## Sb (R-3m, α-As type)
Measured results
elastic constant C11: 101 GPa

## TiO2 (tetragonal 4/mmm)
Measured results
elastic constant C11: 273 GPa